Experimental results

formula, source, mean surface energy [J/m²]
"Zn (high temperature, printed temperature unit doubtful)", measured, 0.83
"Mo (surface tension of solid, 1700 K)", measured, 2.2
"ZrO2 (amorphous, surface enthalpy, derived from experimental data)", measured, 0.7
"TiO2 (rutile, surface enthalpy, average over faces)", measured, 2.2
"Fe (δ, in argon, 1700 K)", measured, 1.95
"Ag (solid-vapour, without oxygen, elevated temperature)", measured, 1.2
"Pb (surface tension of solid, 590 K)", measured, 0.61
Ag, measured, 1.2
Zn, measured, 1.02
"W (mean of several measurements, 2273 K)", measured, 2.8
"Pb (approximate, at elevated temperature)", measured, 0.5
Cu0.9943Sb0.0057 (1223 K), measured, 0.95
Cu (solid-vapor surface), measured, 1.725
Au (solid-vapor), measured, 1.35
VC (1373 K), measured, 1.675
Ag (solid-vapor), measured, 1.2
NaCl (total surface energy (enthalpy); BET area), measured, 0.305
"Au (in inert atmosphere, average over orientations, 1173 K)", measured, 1.4
"Ag (clean surface, approximate value, 1145 to 1220 K)", measured, 1.15
Ag (solid at the bulk melting point), measured, 1.205
Cu (solid-vapour), measured, 1.65
Cu0.8Au0.2 (1123 K), measured, 1.16
"Cu (solid just below melting point, approximate)", measured, 1.6
"Au (in air, surface not clean)", measured, 1.21
"Au (high temperature, near melting point)", measured, 1.51
"Ni (solid-vapor, at the melting point)", measured, 1.81
"Ag (just below melting point, approximate)", measured, 1.2
"Al (fcc, value for 0 K, 0 K)", measured, 1.2
"Ag (solid-vapour surface free energy, 1176 K)", measured, 1.14
Cu (solid-vapor interface), measured, 1.65
W (2273 K), measured, 2.8
"Al2O3 (powder, approximate value)", measured, 1